Experimental results

- KFeSi3O8 (Fe-sanidine): monoclinic angle β (lab-measured) 116.1 °
- NbS2Cl2 (monoclinic): monoclinic angle β (lab-measured) 111.07 °
- Gd3(BO3)2F3 (powder): monoclinic angle β (lab-measured) 97.2 °
- (Li(NH3)4)4Sn4(NH3)4 (I2/a setting): monoclinic angle β (lab-measured) 104.9 °
- MoF5: monoclinic angle β (lab-measured) 94.35 °
- CrEr4S7 (Y5S7 type): monoclinic angle β (lab-measured) 105.65 °
- IrI3 (AlCl3 type): monoclinic angle β (lab-measured) 108 °
- Ag4Pb20Sb14As10S58 (parasterryite): monoclinic angle β (lab-measured) 90.061 °